As2S3 (amorphous, at 10600 nm, glass) was studied experimentally, and its refractive index equals 2.377.

SiO2 (amorphous, at 213.86 nm, vitreous silica, 298 K) was studied experimentally, and its refractive index equals 1.5343.

As measured, GaAs (at band gap photon energy) is found to have a refractive index of 3.62.

As measured, KHSO4 (at 589 nm, mercallite, orthorhombic) is found to have a refractive index of 1.48.

MgF2 (film, film value from other work) was studied experimentally, and its refractive index equals 1.4.

As measured, Ca6Si6O17(OH)2 (P2/c, at 589 nm, xonotlite, least principal value) is found to have a refractive index of 1.583.

KBr (at 366.3 nm, 296 K) was studied experimentally, and its refractive index equals 1.6038.

Ca2MgSi2O7 (at 589 nm, åkermanite, in the basal plane) was studied experimentally, and its refractive index equals 1.63.

Si3N4 (film, approximate) was studied experimentally, and its refractive index equals 2.

As measured, CaY4(SiO4)3O (P63/m, Nd-doped, along c, 300 K) is found to have a refractive index of 1.816.

As measured, CePO4(H2O) (at 589 nm, least principal value) is found to have a refractive index of 1.62.

As measured, KCl (at 197.76 nm, 288 to 291 K) is found to have a refractive index of 1.7312.

As measured, Fe2Si4O10(OH)2 (C2/m, at 589 nm, ferripyrophyllite, middle principal value) is found to have a refractive index of 1.676.

NaCaAlF6(H2O) (C2/c, at 589 nm, pachnolite, greatest principal value) was studied experimentally, and its refractive index equals 1.42.

As measured, InN (900-1200 nm) is found to have a refractive index of 2.9.

LiNb0.03Ta0.97O3 (at 800 nm, in the basal plane, 293 K) was studied experimentally, and its refractive index equals 2.1561.

As measured, NaBi(MoO4)2 (at 643.8 nm, scheelite type, along c) is found to have a refractive index of 2.209.

HPbBi(VO4)2(H2O)2 (I4122, at 589 nm, pottsite, along c) was studied experimentally, and its refractive index equals 2.3.

As measured, Si3N4 (amorphous, film, at 632.8 nm, RF magnetron sputtered) is found to have a refractive index of 2.1.

Ca2Mg0.4Al1.2Si1.4O7 (at 589 nm, melilite, along c) was studied experimentally, and its refractive index equals 1.654.

As measured, KMgSO4Cl(H2O)3 (C2/m, at 589 nm, kainite, greatest principal value) is found to have a refractive index of 1.516.

NaAlSi2O6 (at 589 nm, jadeite, birefringent, single value) was studied experimentally, and its refractive index equals 1.67.

MnF2 (IV (orthorhombic high-pressure form), least principal value) was studied experimentally, and its refractive index equals 1.484.

As measured, Na0.25Ca0.75Al1.75Si2.25O8 (at 589 nm, bytownite (plagioclase), natural mineral, minor K and Fe, greatest principal value) is found to have a refractive index of 1.578.

As measured, SiO2 (at 1529.61 nm, α-quartz, in the basal plane, 291 K) is found to have a refractive index of 1.528.

As measured, BN (long-wavelength electronic limit) is found to have a refractive index of 2.1.

SiO2 (amorphous, film, at 633 nm, dual ion beam sputtered) was studied experimentally, and its refractive index equals 1.4486.

MgSO4(H2O)4 (at 589 nm, starkeyite, middle principal value) was studied experimentally, and its refractive index equals 1.491.

As measured, BaTiO3 (at 633 nm, along c) is found to have a refractive index of 2.37.

As measured, ZnCO3 (R-3c, at 431 nm, smithsonite, natural, about 1 wt% Fe, Mg, Ca oxides, in the basal plane) is found to have a refractive index of 1.874.

RbClO4 (at 589 nm, middle principal value, 298 K) was studied experimentally, and its refractive index equals 1.4701.

As measured, Ge (amorphous, at 1152 nm, ion-implanted amorphous layer, at annealing temperatures, 573 to 813 K) is found to have a refractive index of 5.34.